Experimental results

MoS2 (approximate typical bulk value, carrier density 1e16-1e17 cm-3, Hall, 298 K) was studied experimentally, and its hole mobility equals 100 cm²/(V s).

Ru2Si3 (1e+18 carriers per cm³, p-type, Hall, 298 K) was studied experimentally, and its hole mobility equals 2.3 cm²/(V s).

PtSb2 (Pa-3, pyrite, p-type, low carrier concentration, R_H = 150 cm3/As, Hall, 4.2 K) was studied experimentally, and its hole mobility equals 890 cm²/(V s).

As measured, GaAs (F-43m, zincblende, carrier density below 1e15 cm-3, 77 K) is found to have a hole mobility of 9000 cm²/(V s).